Values from experiment

Measurements on Si3N4 (α, CVD, at 35 GHz, density 3.15 g/cm3) yield a static permittivity of 7.68. By experiment, one obtains for Na0.4418Bi0.4418Ba0.0564Sr0.06TiO3 (ceramic, perovskite, at 1 kHz) a static permittivity of 2129. By experiment, one obtains for Bi2Se3 (Sb2Te3 type, from two-oscillator fit, in the basal plane, 298 K) a static permittivity of 100. By experiment, one obtains for BaTiO3 (powder, at 10 GHz, extrapolated from powder-resin mixtures with Lichtenecker's law, density corrected) a static permittivity of 630. By experiment, one obtains for ZnO (carriers below 1e16 cm-3, 298 K) a static permittivity of 8.15. Measurements on MgTiO3 (R-3, ceramic, ilmenite, microwave frequency) yield a static permittivity of 17. By experiment, one obtains for LiNbO3 (ferroelectric, 3m, clamped (constant strain), along c) a static permittivity of 28. By experiment, one obtains for BaF2 (temperature doubtful, printed as about 20 K) a static permittivity of 7.34. Measurements on BaTiO3 (tetragonal, unclamped (constant stress), along c, 298 K) yield a static permittivity of 135. Measurements on Ba0.94Ca0.06Ti0.925Zr0.075O3 (ceramic, R-O phase boundary, 298 K) yield a static permittivity of 1800. By experiment, one obtains for CaWO4 (ceramic, microwave frequency, sintered with Bi-B oxide aid) a static permittivity of 8.7. Measurements on SrBi2Ta2O9 (ceramic, small-signal, approximate, 298 K) yield a static permittivity of 180. By experiment, one obtains for BeO (hexagonal, along c) a static permittivity of 7.66. By experiment, one obtains for KB5O8(H2O)4 (orthorhombic, clamped, along axis 3) a static permittivity of 4.5. Measurements on SiO2 (amorphous, at 8.5 GHz, density 2.20 g/cm3) yield a static permittivity of 3.82. By experiment, one obtains for Ba(Sm0.3Bi0.2Nb0.5)O3 (ceramic, microwave frequency) a static permittivity of 50.8. By experiment, one obtains for BaNiF4 (at 100 MHz, along a, 298 K) a static permittivity of 8. By experiment, one obtains for Pb0.45Ca0.55Fe0.45Nb0.45Sn0.1O3 (ceramic, perovskite, at microwave frequencies) a static permittivity of 85. By experiment, one obtains for SiO2 (quartz, along a) a static permittivity of 4.49. Measurements on K0.5Na0.5NbO3 (at 1 kHz) yield a static permittivity of 240. Measurements on SiC (ceramic, hot-pressed, at 10 GHz) yield a static permittivity of 9.47. By experiment, one obtains for LiNbO3 (constant stress, along a) a static permittivity of 85.2. Measurements on AlN (at 8.5 GHz, 298 K) yield a static permittivity of 8.15. By experiment, one obtains for SrTiO3 (ceramic, 298 K) a static permittivity of 250. Measurements on (Sm0.5Li0.5TiO3)0.5(Sm0.5Na0.5TiO3)0.5 (ceramic, perovskite, at microwave frequency) yield a static permittivity of 90. Measurements on Ga0.1Al0.9PO4 (free (constant stress), at 1 kHz, derived from rotated cuts, along c) yield a static permittivity of 5.75. Measurements on Zn(NH4)2(SO4)2(H2O)6 (third principal value, monoclinic crystal) yield a static permittivity of 5.35. By experiment, one obtains for GaAs (298 K) a static permittivity of 12.9. By experiment, one obtains for SrTiO3 (film, at 1 MHz, zero bias, strained 8 nm film on CeO2-buffered sapphire, approximate, 300 K) a static permittivity of 790. Measurements on PbTiO3 (tetragonal perovskite, constant stress, along c, 298 K) yield a static permittivity of 126. By experiment, one obtains for InAs (listed only as dielectric constant) a static permittivity of 14.5. Measurements on Mg1.03Nb2O6 (ceramic, at microwave frequency) yield a static permittivity of 21.